Experimental results

[experimental] HgO (at 589 nm, higher of two listed values): refractive index = 2.6
[experimental] KH2PO4 (at 404.7 nm, along c, 297.85 K): refractive index = 1.4793